Values from experiment

Experiment gives Sr2MnGe2OS6 (tetragonal) a unit cell of c = 6.2 Å.
Experiments find that PbBi2Te2S2 (aleksite, trigonal) has a unit cell of c = 79.64 Å.
Experiments find that Lu9.333(SiO4)6O2 (P63/m) has a unit cell of a = 9.26 Å, c = 6.621 Å.
Experiments find that Sm2Ir3Ge5 (U2Co3Si5 type) has a unit cell of a = 10.151 Å, b = 11.82 Å, c = 6.005 Å.